Measured properties

composition & method & density [g/cm³] \\
\hline
Nb2N (β, hexagonal, L'3 type, calculated from X-ray lattice constants) & experiment & 8.31 \\
Yb (at STP) & experiment & 6.959 \\
Mg2Ge (cubic, 298 K) & experiment & 3.09 \\
LiBH4 (Pnma, orthorhombic, from X-ray cell, 298 K) & experiment & 0.669 \\
TbB6 & experiment & 5.39 \\
NH4In(SO4)2(H2O)12 (cubic phase I, 298 K) & experiment & 1.872 \\
NaSbTe2 (cubic, calculated from lattice parameters; quenched, metastable) & experiment & 5.24 \\
NiS (millerite, specific gravity of mineral) & experiment & 5.5 \\